Zn4Si2O7(OH)2(H2O) (at 589 nm, hemimorphite (calamine), greatest principal value, 298 K) | experimental | refractive index 1.636
ZnS (F-43m, at 589 nm, zincblende, natural crystal, about 0.2% FeS) | experimental | refractive index 2.369
CaZrSi2O7 (at 589 nm, middle principal value) | experimental | refractive index 1.736
KNO2 (R-3m, at 589 nm, along c) | experimental | refractive index 1.4
Ca2Al2SiO7 (at 589 nm, tetragonal, along c) | experimental | refractive index 1.658
Na6Mg2(CO3)4(SO4) (at 589 nm, tychite, single listed index) | experimental | refractive index 1.508
Lu3Al5O12 (Ia-3d, at 193 nm, garnet) | experimental | refractive index 2.14
CsAl(SO4)2(H2O)12 | experimental | refractive index 1.458
K2SO4 (at 589 nm, orthorhombic, greatest principal value) | experimental | refractive index 1.498
BaHAsO4(H2O) (at 589.6 nm, monoclinic) | experimental | refractive index 1.635
Mg2SiO4 (at 589 nm, forsterite, anisotropic crystal) | experimental | refractive index 1.63
Ca2Mg(B(OH)4)2(CO3)2(H2O)4 (P21/c, at 589 nm, carboborite, middle principal value) | experimental | refractive index 1.546
FeSO4(H2O)7 (at 589 nm, melanterite, single value) | experimental | refractive index 1.48
KH2PO4 (at 546 nm, paraelectric, point group -42m, along c) | experimental | refractive index 1.47
Ca2Mg5Si8O22(OH)2 (C2/m, at 589 nm, tremolite, greatest principal value) | experimental | refractive index 1.624
SiO2 (amorphous, at 632.8 nm, synthetic fused silica, 293 K) | experimental | refractive index 1.457
Si (at 1200 nm, 500 K) | experimental | refractive index 3.5627
SiC (at 200 nm, in the basal plane) | experimental | refractive index 3.96
Bi12GeO20 (at 633 nm) | experimental | refractive index 2.53
TiO2 (film, at 2500 nm, indicative, varies with preparation) | experimental | refractive index 2.25
Ca(N3)2(N2H4)2 (at 589 nm, least principal value) | experimental | refractive index 1.583
P (at 589 nm, white, 298 K) | experimental | refractive index 2.144
KMgSO4Cl(H2O)3 (at 589 nm, greatest principal value) | experimental | refractive index 1.516
GaAs (near the absorption edge, 298 K) | experimental | refractive index 3.6
(NH4)2Co(SO4)2(H2O)6 (at 623 nm, greatest principal value) | experimental | refractive index 1.5011
Si (polycrystal, at 600 nm, polysilicon film, approximate) | experimental | refractive index 4.1
Ca0.86Fe1.14Si2O6 (at 589 nm, clinopyroxene, middle principal value) | experimental | refractive index 1.745
Al2O3 (alumina, at 60-420 GHz) | experimental | refractive index 3.098
MnPO4 (at 589 nm, purpurite, least principal value) | experimental | refractive index 1.85
CaF2 (polycrystal, at 4300 nm, hot-pressed) | experimental | refractive index 1.407
Cu2(OH)3Cl (at 589 nm, paratacamite, least principal value) | experimental | refractive index 1.842
(NH4)H2PO4 (at 632.8 nm, tetragonal, in the basal plane, 297.95 K) | experimental | refractive index 1.5219